Laboratory data

C (amorphous, film, at 632 nm, diamond-like carbon, laser-ablated from graphite, 248 nm, 1.4e8 W/cm2, 32% sp2) by measurement -> refractive index 2.53
C (Fd-3m, at 434.1 nm, diamond, 293 K) by measurement -> refractive index 2.4499
Rb2Ni(SO4)2(H2O)6 (at 434 nm, middle principal value) by measurement -> refractive index 1.5062
LiNbO3 (R3c, at 1064 nm, in the basal plane, 298 K) by measurement -> refractive index 2.232
LaF3 (film, at 2500 nm, indicative, varies with preparation) by measurement -> refractive index 1.576
CuBr (at 589.3 nm) by measurement -> refractive index 2.117
LiInS2 (at 600 nm, as-grown, middle principal value) by measurement -> refractive index 2.2455
Na0.784Ca0.216Al1.216Si2.784O8 (at 589 nm, plagioclase (oligoclase), low-temperature, middle principal value) by measurement -> refractive index 1.5431
KNbO3 (at 1064 nm, orthorhombic, least principal value, 293 K) by measurement -> refractive index 2.1194
ZnSe (F-43m, at 546 nm, zincblende) by measurement -> refractive index 2.66
K2Cr2O7 (P21/c, at 589 nm, β, middle principal value) by measurement -> refractive index 1.762
MgSO4(H2O)7 (at 589 nm, orthorhombic, greatest principal value) by measurement -> refractive index 1.4607
Cu2(OH)3Cl (at 589 nm, clinoatacamite, middle principal value) by measurement -> refractive index 1.842
Ca2CoSi2O7 (at 589 nm, greatest principal value) by measurement -> refractive index 1.6764
AlSb (at 1600 nm) by measurement -> refractive index 3.28
SiO2 (amorphous, quartz glass, average for white light, 273 K) by measurement -> refractive index 1.46
UO2(NO3)2(H2O)6 (at 589 nm, orthorhombic, least principal value) by measurement -> refractive index 1.485
NH4Dy(SO4)2(H2O)4 (n_y of biaxial crystal) by measurement -> refractive index 1.555
Al (at 653 nm) by measurement -> refractive index 1.49
Sb (at 630 nm) by measurement -> refractive index 3.17
LiNb0.03Ta0.97O3 (at 850 nm, in the basal plane, 293 K) by measurement -> refractive index 2.1516
Hf (at 729 nm, in the basal plane) by measurement -> refractive index 3.63
Ca2Al4Si12O32(H2O)8 (Pc, at 589 nm, yugawaralite, least principal value) by measurement -> refractive index 1.495
NaCl (at 25800 nm) by measurement -> refractive index 1.229
CaCO3 (R-3c, at 3324 nm, calcite, along c, 293 K) by measurement -> refractive index 1.4739
Al2O3 (R-3c, at 116686 nm, sapphire, along c) by measurement -> refractive index 3.4625
Ca2Mg5Si8O22(OH)2 (at 589 nm, tremolite, single value for birefringent crystal) by measurement -> refractive index 1.62
C (Fd-3m, at 578 nm, diamond) by measurement -> refractive index 2.419
AgCl (Fm-3m, at 589 nm, rocksalt) by measurement -> refractive index 2.066
RbGa(SO4)2(H2O)12 (at 718 nm, alum, relative to air, 286 to 288 K) by measurement -> refractive index 1.4615
Au (at 1000 nm) by measurement -> refractive index 0.194
SrS2O6(H2O)4 (at 672 nm, rhombohedral, in the basal plane) by measurement -> refractive index 1.526